Measured properties

ThB6 (Pm-3m, cubic, D2_1 type, 20 g load) by measurement -> microindentation hardness 1740 kgf/mm²